Q: What melting point has been measured for Li3BN2 (β, monoclinic)?
A: 916 °C.

Task: give the experimental result for Na3AsO4(H2O)12 (hexagonal).
Answer: melting point 86.3 °C